{"formula": "CaAl3(PO4)(PO3OH)(OH)6 (crandallite, hexagonal axes)", "source": "measured", "unit cell": "a = 7.02 Å"}
{"formula": "Co (P63/mmc, hcp, 568 K)", "source": "measured", "unit cell": "a = 2.53 Å"}
{"formula": "Cs2CuF6 (Fm-3m, K2PtCl6 type)", "source": "measured", "unit cell": "a = 8.88 Å"}
{"formula": "IrP3 (skutterudite, 298 K)", "source": "measured", "unit cell": "a = 8.02 Å"}